Values from experiment

| composition | Pockels coefficient [pm/V], measured |
|---|---|
| GaP (r41) | -0.97 |
| LiTaO3 (R3c, at 633 nm, r33, unclamped, congruent composition) | 30 |